Experimental results

According to lab measurements, C (at 1000 nm, graphite, mean over randomly oriented grains, unpolarised, in air) has a reflectance of 17.5 %.
In the laboratory, Ag3SbS3 (pyrargyrite, red light) shows a reflectance of 24.5 %.
According to lab measurements, Al (film, at 10000 nm, evaporated film) has a reflectance of 98.1 %.
According to lab measurements, Cu12As4S13 (at 546 nm, tennantite, natural mineral, in air) has a reflectance of 30 %.
According to lab measurements, KI (at 91500 nm, reststrahlen peak maximum, 298 K) has a reflectance of 76 %.
According to lab measurements, Cu2FeSn3S8 (I41/a, at 700 nm, rhodostannite, R1, polished section of natural mineral) has a reflectance of 28.6 %.
According to lab measurements, Cu10Bi12S23 (C2/m, at 640 nm, cuprobismutite, R1, lower of bireflectance pair, natural mineral) has a reflectance of 37 %.
In the laboratory, InP (at 206.6 nm, 300 K) shows a reflectance of 46.1 %.
In the laboratory, Fe (Im-3m, at 640 nm, bcc, native iron mineral, polished section) shows a reflectance of 59.6 %.
In the laboratory, Al (film, at 850 nm, reflectance minimum) shows a reflectance of 86 %.
In the laboratory, Ag (at 2000 nm) shows a reflectance of 97.3 %.
In the laboratory, Ni3S4 (Fd-3m, at 400 nm, natural mineral, polished section) shows a reflectance of 41.4 %.